Experimental results

- Mg2Al4Si5O18 (cordierite): melting point (measured) 1772 K
- ZnSe (Irtran 4 material): melting point (measured) 1788 K
- Na3Sb: melting point (measured) 1132 K
- CdIn2Te4: melting point (measured) 1060 K
- Pa (approximate): melting point (measured) 1848 K
- TlCl (cubic): melting point (measured) 703 K
- H3PO2: melting point (measured) 299.8 K
- RbF (Fm-3m, NaCl structure): melting point (measured) 1071 K
- Ru: melting point (measured) 2600 K
- Er (α): melting point (measured) 1802 K
- UN: melting point (measured) 3035 K
- Cu2SiS3 (high-temperature): melting point (measured) 1200 K